Experimental results

[measured] SrY2S4 (I-43d, Th3P4 type): density = 4.2 g/cm³